Laboratory data

compound, source, breakdown field [MV/cm]
"Zr0.2Sn0.2Ti0.6O2 (amorphous, film, sputtered film)", lab-measured, 4.4
HfO2, lab-measured, 3.5